Experiments find that MgAl2O4 (Fd-3m, ceramic, spinel, not stated whether mean up to T, 1773 K) has a linear thermal expansion coefficient of 9 10⁻⁶/K.
Experiments find that GaAs (4 K) has a linear thermal expansion coefficient of 0.0006 10⁻⁶/K.
Experiment gives Yb2O3 (approximate, one value for several rare-earth oxides, 933 to 1803 K) a linear thermal expansion coefficient of 9.4 10⁻⁶/K.
Experiments find that Ti (hcp, 273 to 373 K) has a linear thermal expansion coefficient of 9 10⁻⁶/K.
Experiments find that TiO2 (tetragonal, along c, 313 K) has a linear thermal expansion coefficient of 9.19 10⁻⁶/K.
Experiments find that Nb (mean, mostly over 0-100 C) has a linear thermal expansion coefficient of 7.1 10⁻⁶/K.
Experiment gives NaCl (cubic, temperature range uncertain) a linear thermal expansion coefficient of 42.2 10⁻⁶/K.
Experiments find that BN (cubic, 1200 K) has a linear thermal expansion coefficient of 6.8 10⁻⁶/K.
Experiments find that Mg2Al4Si5O18 (cordierite (hexagonal), along a, 298 to 873 K) has a linear thermal expansion coefficient of 2.2 10⁻⁶/K.
Experiments find that B4C (273 to 1073 K) has a linear thermal expansion coefficient of 5.7 10⁻⁶/K.
Experiments find that In (along c, 298 K) has a linear thermal expansion coefficient of -7.5 10⁻⁶/K.
Experiments find that SiC (P63mc, 6H, along a) has a linear thermal expansion coefficient of 4.2 10⁻⁶/K.
Experiment gives Al (298 to 473 K) a linear thermal expansion coefficient of 24.3 10⁻⁶/K.
Experiment gives NiFe2O4 (Fd-3m, spinel, bulk) a linear thermal expansion coefficient of 10 10⁻⁶/K.
Experiment gives BeO (mean from room temperature to an upper limit between 1205 and 1580 C) a linear thermal expansion coefficient of 9 10⁻⁶/K.
Experiments find that SiC (α, in the basal plane, 400 K) has a linear thermal expansion coefficient of 3.9 10⁻⁶/K.
Experiments find that LaSn3 (75 K) has a linear thermal expansion coefficient of 9.5 10⁻⁶/K.
Experiments find that Th (100 K) has a linear thermal expansion coefficient of 8.7 10⁻⁶/K.
Experiments find that SiO2 (amorphous, mean over range, 273 to 1273 K) has a linear thermal expansion coefficient of 0.5 10⁻⁶/K.
Experiments find that Ni3Si (Pm-3m, 300 K) has a linear thermal expansion coefficient of 9 10⁻⁶/K.
Experiments find that MgAl2O4 (Fd-3m, spinel) has a linear thermal expansion coefficient of 9.1 10⁻⁶/K.
Experiments find that Mn3Ga0.75Si0.25N (antiperovskite, negative expansion range at magnetic transition, 272 to 420 K) has a linear thermal expansion coefficient of -14 10⁻⁶/K.
Experiment gives BaTiO3 (cubic, 400 K) a linear thermal expansion coefficient of 8.6 10⁻⁶/K.
Experiments find that Y3Al5O12 (Ia-3d, 300 to 1675 K) has a linear thermal expansion coefficient of 8.9 10⁻⁶/K.
Experiments find that SiO2 (amorphous, silica glass) has a linear thermal expansion coefficient of 0.62 10⁻⁶/K.
Experiments find that Al2O3 (1273 K) has a linear thermal expansion coefficient of 8.5 10⁻⁶/K.
Experiment gives Si3N4 (ceramic, hot-pressed, 0% open porosity, 293 to 1273 K) a linear thermal expansion coefficient of 3.2 10⁻⁶/K.
Experiments find that Al2TiO5 (along b) has a linear thermal expansion coefficient of 19 10⁻⁶/K.
Experiment gives CaCO3 (along c) a linear thermal expansion coefficient of 26.3 10⁻⁶/K.
Experiments find that Y2O3 (approximate, one value for several rare-earth oxides, 298 to 933 K) has a linear thermal expansion coefficient of 8.1 10⁻⁶/K.
Experiment gives Si (Fd-3m, diamond) a linear thermal expansion coefficient of 2.49 10⁻⁶/K.
Experiments find that SiO2 (low quartz, 823 K) has a linear thermal expansion coefficient of 56.7 10⁻⁶/K.